- Y (P63/mmc, hcp): heat capacity (measured) 26.7 J/(mol K)
- Na2TeO4 (300 K): heat capacity (measured) 138.9 J/(mol K)
- ThS (298.15 K): heat capacity (measured) 47.7 J/(mol K)
- CdCl2 (298 K): heat capacity (measured) 76.6 J/(mol K)
- Pt (mean value, about room temperature to 100 C): heat capacity (measured) 26.1 J/(mol K)
- Rb (298.15 K): heat capacity (measured) 30.42 J/(mol K)
- Si (cubic): heat capacity (measured) 21.1 J/(mol K)
- AlAs (F-43m, zincblende): heat capacity (measured) 45.8 J/(mol K)
- CsCl (Pm-3m, bcc, 298 K): heat capacity (measured) 52.5 J/(mol K)
- AlCl3 (298 K): heat capacity (measured) 89.1 J/(mol K)
- KAlSi3O8 (orthoclase, mean over range, 288 to 372 K): heat capacity (measured) 218.5 J/(mol K)
- KCl (rocksalt): heat capacity (measured) 51.7 J/(mol K)
- GaSb (cubic, 300 K): heat capacity (measured) 47.8 J/(mol K)
- Cr (mean over range, 273 to 373 K): heat capacity (measured) 24 J/(mol K)
- SnO2 (298 K): heat capacity (measured) 52.75 J/(mol K)
- CuSO4(H2O)5 (298 K): heat capacity (measured) 280 J/(mol K)
- MgO (298 K): heat capacity (measured) 37.05 J/(mol K)
- TlCl (Pm-3m): heat capacity (measured) 52.72 J/(mol K)
- Al2O3 (ceramic): heat capacity (measured) 76.85 J/(mol K)
- Ni (298 K): heat capacity (measured) 25.913 J/(mol K)
- U (α, 293 K): heat capacity (measured) 26.9 J/(mol K)
- V2O5 (298 K): heat capacity (measured) 137.4 J/(mol K)
- MnSiO3 (rhodonite, 298 K): heat capacity (measured) 86.36 J/(mol K)
- W (293 K): heat capacity (measured) 24.86 J/(mol K)
- ZnTe (300 K): heat capacity (measured) 51 J/(mol K)
- CdCO3 (298.15 K): heat capacity (measured) 82.39 J/(mol K)
- ZnO (from polynomial fit against temperature, 298 K): heat capacity (measured) 37.725 J/(mol K)
- Rb2CO3 (mean over range, previously fused, 291 to 320 K): heat capacity (measured) 119 J/(mol K)
- SiC (ceramic, hot-pressed, 298 K): heat capacity (measured) 26.8 J/(mol K)
- ZnFe2O4 (ceramic, 292.86 K): heat capacity (measured) 136.8 J/(mol K)
- SrCl2 (298.15 K): heat capacity (measured) 79.08 J/(mol K)
- FeAl2O4 (powder, 298 K): heat capacity (measured) 123 J/(mol K)